Experimental results

composition	cohesive energy (experimental) [kcal/mol]
CaO	257
Tm (hcp, heat of sublimation at 25 C, 298 K)	55.5
Sn (heat of atomisation at 298 K, 298 K)	72.2
Pb (heat of atomization at 298 K, 298 K)	46.8
Ho (standard sublimation enthalpy at 298 K, derived from high-temperature vapour data, 298 K)	69.5
MgF2 (298 K)	363.7
Ba (heat of atomization at 300 K, 300 K)	43
Hf (enthalpy of atomisation at 298 K, 298 K)	148.5
Ru (enthalpy of atomization at 298.15 K, 298 K)	153
Mg (heat of sublimation at 0 K, 0 K)	36.56
Mn (heat of sublimation)	66.7
Be (sublimation enthalpy at 25 °C, 298 K)	77.5
BaO (experimental atomization energy per formula unit)	233.3
B (enthalpy of atomisation at 0 K, 0 K)	134
Mo (heat of sublimation to free atoms, 298 K)	157
Au (enthalpy of sublimation)	92.2